SiO2 (trigonal, Reuss value derived from single-crystal elastic constants, 293 K) by measurement -> bulk modulus 36 GPa
Ba (Im-3m, bcc) by measurement -> bulk modulus 10 GPa
MgO (Fm-3m, polycrystal, periclase, isothermal, 307.6 K) by measurement -> bulk modulus 169 GPa
MgAl2O4 (Fd-3m, spinel, 298 K) by measurement -> bulk modulus 192 GPa
Hf (measurement temperature between 1 and 300 K) by measurement -> bulk modulus 109 GPa
ZnS (273 K) by measurement -> bulk modulus 80 GPa
LuLiF4 (I41/a, powder, scheelite, Birch-Murnaghan fit, 298 K) by measurement -> bulk modulus 85 GPa
Ni (polycrystal, hard nickel, 298 K) by measurement -> bulk modulus 188 GPa